Experimental results

Measurements on WS2 (S 2p, for S) yield a core-level binding energy of 161.9 eV. By experiment, one obtains for Co (2p3/2, for Co) a core-level binding energy of 778.5 eV. By experiment, one obtains for Dy (3d5/2, for Dy) a core-level binding energy of 1292 eV. By experiment, one obtains for CeF4(H2O) (3d3/2, Ce(IV) signal, relative to vacuum level, for Ce) a core-level binding energy of 926.1 eV. Measurements on Tb(OH)3 (3d5/2, relative to vacuum level, for Tb) yield a core-level binding energy of 1248.9 eV. By experiment, one obtains for CsI (4d5/2, for Cs) a core-level binding energy of 76.2 eV. By experiment, one obtains for Fe4(P2O7)3 (3p, C 1s reference at 285 eV, for Fe) a core-level binding energy of 55 eV. By experiment, one obtains for Sn (3p3/2, for Sn) a core-level binding energy of 714.6 eV. By experiment, one obtains for TiB2 (1s, C 1s at 284.6 eV, for B) a core-level binding energy of 187.42 eV. By experiment, one obtains for UO3 (O 1s, average of database entries, for O) a core-level binding energy of 530.4 eV. By experiment, one obtains for ZrO2 (3p1/2, for Zr) a core-level binding energy of 346 eV. Measurements on SnO2 (O 1s, lattice oxygen, for O) yield a core-level binding energy of 530.5 eV. Measurements on Ce2O3 (O 1s, for O) yield a core-level binding energy of 530.3 eV. By experiment, one obtains for PtO (4f7/2, for Pt) a core-level binding energy of 72.3 eV. By experiment, one obtains for Al2O3 (2p, for Al) a core-level binding energy of 74.4 eV. Measurements on Au (4s, for Au) yield a core-level binding energy of 761.9 eV. Measurements on CdO (Cd 3d5/2, standard value, for Cd) yield a core-level binding energy of 405.2 eV. By experiment, one obtains for Al2O3 (ceramic, Al 2p, O-Al-O lattice component, for Al) a core-level binding energy of 74.2 eV. By experiment, one obtains for Co3O4 (2p1/2, Co3+ component, C 1s at 284.3 eV, for Co) a core-level binding energy of 794.34 eV. By experiment, one obtains for KIO3 (3d5/2, for I) a core-level binding energy of 623.9 eV. By experiment, one obtains for Tl2CO3 (4f7/2, for Tl) a core-level binding energy of 120.9 eV. Measurements on Tm2O3 (4s, for Tm) yield a core-level binding energy of 472 eV. By experiment, one obtains for Al2O3 (Al 2p, for Al) a core-level binding energy of 75.5 eV. By experiment, one obtains for B2O3 (1s, in tribological transfer film, for B) a core-level binding energy of 192 eV. Measurements on CuIn(Se0.5S0.5)2 (film, 2p3/2, for Cu) yield a core-level binding energy of 932.4 eV. Measurements on LiF (Li 1s, for Li) yield a core-level binding energy of 56.5 eV. By experiment, one obtains for Li1.27Cr0.2Mn0.53O2 (R-3m, powder, layered hexagonal, 2p3/2, Mn4+, for Mn) a core-level binding energy of 642.1 eV. By experiment, one obtains for W (3d5/2, for W) a core-level binding energy of 1809 eV. By experiment, one obtains for Ti2O3 (Ti 2p3/2, for Ti) a core-level binding energy of 456.7 eV. Measurements on B2O3 (1s, for B) yield a core-level binding energy of 193.3 eV. Measurements on Sb2O5 (3d5/2, for Sb) yield a core-level binding energy of 531 eV. By experiment, one obtains for SiO2 (amorphous, film, 1s, lower-energy of two fitted components, for O) a core-level binding energy of 532.7 eV.